Values from experiment

compound	density (measured) [g/cm³]
C (diamond, natural diamond)	3.51
PbS (galena, approximate value)	7.5
MgAl2O4 (Fd-3m, spinel, calculated from X-ray cell)	3.581
NaNO3 (crystal at melting point, 581 K)	2.122